Experimental results

Task: give the experimental result for S (at 535 nm, orthorhombic, middle principal value, 293 K).
Answer: refractive index 2.0587

Q: What refractive index has been measured for BeF2 (amorphous, at 589 nm)?
A: 1.275.

Task: give the experimental result for TlCl (Pm-3m, at 730 nm, CsCl type).
Answer: refractive index 2.2

Q: What refractive index has been measured for Ag3AsS3 (R3c, proustite, in the basal plane)?
A: 2.979.

Q: What refractive index has been measured for GeS2 (amorphous, film, at 1550 nm, as-deposited)?
A: 2.07.

Task: give the experimental result for PbZnSiO4 (at 589 nm, larsenite, single mean value for anisotropic crystal).
Answer: refractive index 1.95

Q: What refractive index has been measured for Ca5(SiO4)2CO3 (at 589 nm, paraspurrite)?
A: 1.672.

Task: give the experimental result for Ba2NaNb5O15 (in the basal plane).
Answer: refractive index 2.32